| composition | melting point [°C], experimental |
|---|---|
| Cr2O3 (hexagonal) | 2400 |
| Ga | 30 |
| TaN (hcp) | 3000 |
| ReCl5 | 273 |
| Al2O3 (rhombohedral) | 2040 |
| Th3Si2 (P4/mbm, U3Si2 type, approximate) | 1850 |
| Kr (solid, triple point at 73.2 kPa) | -157 |
| ZnZr (incongruent) | 1050 |